The band gap of Tm is 0 eV, as it is metallic. TmTe possesses a band gap of 0.3 eV.